Laboratory data

[lab-measured] SiO2 (amorphous, film, for Pt): activation energy of diffusion = 0.75 eV
[lab-measured] ZnO (in O2, for Zn, 1273 to 1523 K): activation energy of diffusion = 1.9 eV
[lab-measured] InSb (for F): activation energy of diffusion = 1 eV
[lab-measured] NaCl (vacancy pair contribution only, for Cl): activation energy of diffusion = 2.5 eV
[lab-measured] Si (tracer value, for Sb): activation energy of diffusion = 4 eV
[lab-measured] Si (previously accepted value, for P): activation energy of diffusion = 3.7 eV
[lab-measured] Si (interstitial Cu, corrected for pairing with acceptors, for Cu): activation energy of diffusion = 0.15 eV
[lab-measured] CaO (for Ca, 1738 to 2033 K): activation energy of diffusion = 2.8 eV